B4C (ceramic, specific gravity) by measurement -> density 2.51 g/cm³
KHCO3 (P21/c, kalicinite) by measurement -> density 2.16 g/cm³
LiBr (Fm-3m, rock-salt) by measurement -> density 3.46 g/cm³
USiO4 (I41/amd, coffinite) by measurement -> density 7.16 g/cm³
KCl0.205Br0.795 (Fm-3m, rock salt, X-ray density, 298 K) by measurement -> density 2.613 g/cm³
NaFe3S5(H2O)2 (calculated from X-ray cell) by measurement -> density 2.879 g/cm³
MgSiO3 (monoclinic crystals, 298 K) by measurement -> density 3.192 g/cm³
Cs2SeO4 (orthorhombic) by measurement -> density 4.45 g/cm³
TiCl3 (α, 293 K) by measurement -> density 2.66 g/cm³
ZrO2 (monoclinic) by measurement -> density 5.85 g/cm³
ZnAs2O4 (P21/c, leiteite) by measurement -> density 4.62 g/cm³
Mg3Si4O10(OH)2 (P-1, talc, specific gravity) by measurement -> density 2.8 g/cm³
Se (293 K) by measurement -> density 4.79 g/cm³
Tb by measurement -> density 8.235 g/cm³
MgSiO3 (enstatite) by measurement -> density 3.18 g/cm³
NiPdCl6(H2O)6 (hexagonal) by measurement -> density 2.353 g/cm³
SrSn0.75Pb2.25 (Pm-3m, Cu3Au type, X-ray density) by measurement -> density 8.78 g/cm³
Pt0.552Rh0.448 (298 K) by measurement -> density 17.62 g/cm³
Cr2B3 (theoretical density) by measurement -> density 5.6 g/cm³
AsS (realgar, specific gravity) by measurement -> density 3.556 g/cm³
Tl2S5 (Pbcn, orthorhombic) by measurement -> density 5.19 g/cm³
Cs2FeGe4S10(H2O)0.42 (tetragonal, calculated from cell, 173 K) by measurement -> density 2.99 g/cm³
Te (given as specific gravity) by measurement -> density 6.2 g/cm³
SrTi(PO4)2 (C2/c, X-ray density, 298 K) by measurement -> density 3.492 g/cm³